Experimental results

composition & method & melting point [°C] \\
\hline
CsPb2.7Bi7.6Se14 (congruent) & experiment & 716 \\
ZnTe (approximate) & experiment & 1290 \\
Ti0.874Hf0.126 (β (bcc), congruent minimum) & experiment & 1640 \\
NbSi2 & experiment & 1940 \\
LaZn (congruent) & experiment & 815 \\
YAlO3 (Pnma, orthorhombic) & experiment & 1870 \\
AmCl3 & experiment & 715 \\
BF3(H2O)2 & experiment & 6 \\